Measured properties

composition, source, unit cell
NaNH4HPO4(H2O)4, experimental, "a = 6.92 Å, b = 10.61 Å, c = 6.44 Å"
KAlSi3O8 (microcline), experimental, "b = 13 Å, c = 7.21 Å"
"CdGa2Se4 (I-4, thiogallate type)", experimental, c = 10.77 Å
Na2CaFe2As2Mo6O28(H2O)15 (sodium betpakdalite), experimental, "a = 11.28 Å, b = 19.3 Å, c = 17.67 Å"
(NH4)3P3O9 (P21/n setting), experimental, "a = 11.515 Å, b = 12.206 Å, c = 7.699 Å"
"B4H10 (hexagonal, disordered)", experimental, "a = 5.79 Å, c = 9.36 Å"
EuGeS3 (triclinic), experimental, "a = 8.381 Å, b = 8.453 Å, c = 11.834 Å"
"KTaO3 (Pm-3m, cubic perovskite, 753 K)", experimental, a = 4.003 Å
"CoAl2O4 (Fd-3m, H1_1 (spinel type))", experimental, a = 8.1 Å
"YN (Fm-3m, B1)", experimental, a = 4.894 Å
"CuIn0.26Ga0.74Se2 (I-42d, chalcopyrite)", experimental, "a = 5.64 Å, c = 11.12 Å"
"GaN (strain-free, undoped bulk HVPE)", experimental, "a = 3.189 Å, c = 5.185 Å"
"LaNbO3 (powder, cubic, slight oxygen excess)", experimental, a = 4.02 Å
"IrSbSe (pyrite-type derivative, ordered, 298 K)", experimental, a = 6.184 Å
"SrAl0.01Ti0.99O3 (ceramic, cubic perovskite)", experimental, a = 3.905 Å
"BaTiO3 (Pm-3m, cubic perovskite, above 200 C)", experimental, a = 4.012 Å
"CeFeO3 (orthorhombic perovskite, 298 K)", experimental, "a = 5.519 Å, b = 5.536 Å, c = 7.819 Å"
"Fe2O3 (γ, spinel)", experimental, a = 8.337 Å
"VO (NaCl type, defect or distorted structure, 1073 K)", experimental, a = 4.062 Å
"FeSi2 (P4/mmm, tetragonal, in equilibrium with high-Si phase)", experimental, "a = 2.679 Å, c = 5.12 Å"
Ti3SiC2 (P63/mmc), experimental, "a = 3.07 Å, c = 17.67 Å"
"Ni0.75Fe0.25 (Fm-3m, fcc, 298 K)", experimental, a = 3.552 Å
Ti3S (tetragonal), experimental, "a = 9.978 Å, c = 4.9 Å"
"LaAu2In (Im-3m, α-Fe type)", experimental, a = 3.56 Å
ZrS2 (hP3), experimental, a = 3.66 Å
"Gd3Al5O12 (Ia-3d, garnet)", experimental, a = 12.12 Å
"SiO2 (silica-ZSM-12 (MTW), porosil framework, may contain organic template)", experimental, "a = 24.9 Å, b = 5 Å, c = 24.3 Å"
Ce0.5Er1.5PbSi2S8 (trigonal), experimental, "a = 8.86 Å, c = 26.045 Å"
S (α face-centered orthorhombic), experimental, "a = 10.5 Å, b = 12.95 Å, c = 24.6 Å"
Ce0.33TaO3 (orthorhombic perovskite), experimental, "a = 3.9 Å, b = 3.91 Å, c = 7.86 Å"
"Cu2ZnGeS4 (reported as stannite, Cu/Zn disorder likely)", experimental, c = 10.54 Å
RbIO4 (scheelite type), experimental, "a = 5.886 Å, c = 12.964 Å"